As measured, Yb3Fe5O12 (Ia-3d, garnet) is found to have a density of 7.06 g/cm³.
CsCuZnS2 (calculated from X-ray cell) was studied experimentally, and its density equals 4.78 g/cm³.
As measured, K6BAl4Si6O20(OH)4Cl (P-421c, kalborsite) is found to have a density of 2.5 g/cm³.
Ca2Bi2O5 was studied experimentally, and its density equals 6.468 g/cm³.
As measured, Cs0.35Al0.35Si2.65O6 (P21, bikitaite framework) is found to have a density of 2.56 g/cm³.
Ba(Ba0.5Os0.5)O3 (perovskite-type) was studied experimentally, and its density equals 7.412 g/cm³.
PbAs2S4 (sartorite) was studied experimentally, and its density equals 5 g/cm³.
As measured, MgO (theoretical (fully dense)) is found to have a density of 3.58 g/cm³.
Fe3Mg(OH)6Cl2 (R-3, kuliginite, calculated from X-ray cell) was studied experimentally, and its density equals 3.01 g/cm³.
Zr (P63/mmc, alpha, hcp, theoretical (X-ray) density, 298 K) was studied experimentally, and its density equals 6.49 g/cm³.
As measured, Pr (hexagonal, 298 K) is found to have a density of 6.782 g/cm³.
As measured, LiCdBO3 (P6/m, β, hexagonal) is found to have a density of 4.46 g/cm³.